In the laboratory, Tb3Fe5O12 (along [111], 298 K) shows a saturation magnetostriction of 12 10⁻⁶.

According to lab measurements, Tb0.5Dy0.5 (P63/mmc, hcp, under 4.89 MPa axial stress, along b, 77 K) has a saturation magnetostriction of 5300 10⁻⁶.

According to lab measurements, MgFe2O4 (Fd-3m, polycrystal, spinel, 298 K) has a saturation magnetostriction of -6 10⁻⁶.

In the laboratory, Fe (Im-3m, bcc, along [100]) shows a saturation magnetostriction of 21 10⁻⁶.

In the laboratory, Ni0.955Co0.045 (polycrystal) shows a saturation magnetostriction of -33 10⁻⁶.

According to lab measurements, Fe3O4 (magnetite) has a saturation magnetostriction of 35 10⁻⁶.

In the laboratory, Ni94.3Co0.5Cr4.05 (polycrystal, 290 K) shows a saturation magnetostriction of -8.5 10⁻⁶.

In the laboratory, Y3Fe4.25Al0.75O12 (garnet, along [100], 77 K) shows a saturation magnetostriction of -2.2 10⁻⁶.

In the laboratory, Fe80Ga20 (polycrystal, <001>-textured rod, along rod axis, maximum over compressive prestress, grown at 22.5 mm/h) shows a saturation magnetostriction of 228 10⁻⁶.

In the laboratory, Ni0.8Fe2.2O4 (cubic, along [100]) shows a saturation magnetostriction of -36 10⁻⁶.

In the laboratory, Fe (298 K) shows a saturation magnetostriction of -8 10⁻⁶.

In the laboratory, Fe72.5Ga27.5 (polycrystal, [001]-textured, directionally solidified, along texture direction, along [100]) shows a saturation magnetostriction of 259 10⁻⁶.